Ni0.8Zn0.2Fe2O4 (Fd-3m, spinel, inversion parameter 0.4) by measurement -> saturation moment per atom 0.543 μB